Values from experiment

GaAs (vacuum-cleaved surface, with Ag, 298 K) by measurement -> Schottky barrier for electrons 0.93 eV
Si ((100) face, emitter diode of spin-valve transistor, with Pt, 290 K) by measurement -> Schottky barrier for electrons 0.88 eV
Si ((111) face, n-type, extrapolated to ideality factor 1, laterally homogeneous, with Au, 100 to 350 K) by measurement -> Schottky barrier for electrons 0.83 eV
Si (n-type Si, about 0.5 ohm cm, with Cu) by measurement -> Schottky barrier for electrons 0.75 eV